## Si (one value listed for both Si and polysilicon)
Measured results
thermal conductivity: 160 W/(m K)

## YLiF4 (along c)
Measured results
thermal conductivity: 5.8 W/(m K)